Band gap
- CrSb2: 0.16 eV
- U3Ni3Sb4: 0.27 eV